Researchers measured Si ((111) face) and found that its Young's modulus is 170 GPa. When Ag is measured, the Young's modulus is 79.3 GPa.